The conduction band of cesium palladium(IV) bromide lies about 1.6 eV above its valence band. Caesium bismuth bromide has a band gap of 2.54 eV.